As measured, MgO (ceramic, sintered, 3-7% porosity) is found to have a Young's modulus of 220 GPa.
NiTi (austenite) was studied experimentally, and its Young's modulus equals 62 GPa.
SiO2 (amorphous, 99.5% silica glass, nominal) was studied experimentally, and its Young's modulus equals 68.9 GPa.
As measured, SiO2 (amorphous, thermally grown oxide nanobeam about 425 nm thick, about 20% uncertainty, 298 K) is found to have a Young's modulus of 85 GPa.
NaBr (Fm-3m, rock salt, along [100]) was studied experimentally, and its Young's modulus equals 34.8 GPa.
Fe (99.9% Fe, 298 K) was studied experimentally, and its Young's modulus equals 197 GPa.
Pb (rolled, approximate value) was studied experimentally, and its Young's modulus equals 16 GPa.
As measured, Ni (commercially pure nickel (Ni 200), 299 K) is found to have a Young's modulus of 205 GPa.
Si (298 K) was studied experimentally, and its Young's modulus equals 161.61 GPa.
PuO2 (polycrystal, fluorite, 298 K) was studied experimentally, and its Young's modulus equals 268 GPa.
As measured, Mg (fibre) is found to have a Young's modulus of 41 GPa.
As measured, Zn (polycrystal, hexagonal) is found to have a Young's modulus of 98.4 GPa.